Values from experiment

Q: What unit cell has been measured for Tl2Ba4O7 (tetragonal)?
A: a = 5.33 Å, c = 23.04 Å.

Task: give the experimental result for LaNa(WO4)2 (I41/a, scheelite type).
Answer: unit cell a = 5.34 Å, c = 11.63 Å